## Ti (hex)
Measured results
unit cell: a = 2.95 Å

## UAl2 (Fd-3m, MgCu2 type)
Measured results
unit cell: a = 7.766 Å

## CdS (hexagonal)
Measured results
unit cell: a = 4.136 Å, c = 6.713 Å

## Ce2Te5 (Nd2Te5 type)
Measured results
unit cell: b = 44.35 Å

## WGe2 (I4/mmm, powder, MoSi2 type, Ge-rich limit of homogeneity range, quenched from 77 kbar synthesis)
Measured results
unit cell: a = 3.32 Å, c = 8.192 Å

## Pb (fcc)
Measured results
unit cell: a = 4.939 Å

## Pb2CoTeO6 (polycrystal, cubic, 450 K)
Measured results
unit cell: a = 8.033 Å

## CdP2 (tetragonal, ZnP2 type)
Measured results
unit cell: a = 5.29 Å, c = 19.74 Å

## BaTiO3 (ceramic, tetragonal)
Measured results
unit cell: a = 3.996 Å, c = 4.04 Å

## Ba7.98Ga15.92Ge0.03Sn30.08 (I-43m, 2.4e+19 carriers per cm³, type-VIII clathrate, n-type, 300 K)
Measured results
unit cell: a = 11.599 Å

## Sr2Al1.07Mn0.93O5 (brownmillerite)
Measured results
unit cell: a = 5.436 Å, b = 15.623 Å, c = 5.607 Å

## FeO (Fm-3m, rock-salt, Fe-deficient Fe1-xO)
Measured results
unit cell: a = 4.334 Å

## CuCo2S4 (Fd-3m, carrollite)
Measured results
unit cell: a = 9.472 Å

## LiF (Fm-3m, rock-salt)
Measured results
unit cell: a = 4.03 Å

## Rh (fcc)
Measured results
unit cell: a = 3.804 Å

## Yb6Fe23 (Fm-3m, Th6Mn23 type)
Measured results
unit cell: a = 11.944 Å

## AgCl (Fm-3m, sodium chloride structure)
Measured results
unit cell: a = 5.547 Å

## Sr(Cr0.67U0.33)O3 ((NH4)3FeF6 type)
Measured results
unit cell: a = 8 Å

## AgIrF6 (powder, KNbF6 type)
Measured results
unit cell: a = 4.85 Å, c = 9.7 Å

## Cd0.7Fe1.3SnS4 (Fd-3m, spinel)
Measured results
unit cell: a = 10.54 Å

## Cu2SnS3 (monoclinic, cell with tripled c)
Measured results
unit cell: a = 6.64 Å, b = 11.53 Å, c = 19.91 Å

## LuN (Fm-3m, rocksalt)
Measured results
unit cell: a = 4.765 Å

## ThNi2Ge2 (I4/mmm, ThCr2Si2 type)
Measured results
unit cell: a = 4.161 Å, c = 9.677 Å

## CaGe2 (R-3m, C12)
Measured results
unit cell: a = 3.949 Å, c = 30.72 Å

## CaCuSiO4(H2O) (stringhamite)
Measured results
unit cell: a = 5.03 Å, b = 16.135 Å, c = 5.343 Å

## Li3N (P63/mmc, β)
Measured results
unit cell: a = 3.552 Å, c = 6.311 Å

## H2 (β)
Measured results
unit cell: a = 3.78 Å

## Al72.5Ni16.5Co11 (decagonal quasicrystal, S1 superstructure, rounded period along tenfold axis, along c)
Measured results
unit cell: c = 8 Å

## FeS (α'', hP4)
Measured results
unit cell: a = 3.45 Å

## Y2O3 (cubic)
Measured results
unit cell: a = 10.607 Å

## K7.2Eu3.6(SO4)9 (powder, monoclinic, unique axis c)
Measured results
unit cell: a = 13.41 Å, b = 18.2 Å, c = 13.401 Å

## WSi2 (P6222, hexagonal C40, metastable phase)
Measured results
unit cell: a = 4.61 Å, c = 6.415 Å